Laboratory data

[measured] RuSr2GdCu2O8 (1212 triple perovskite): Curie temperature = 135 K
[measured] NiFeCrO4 (spinel): Curie temperature = 690 K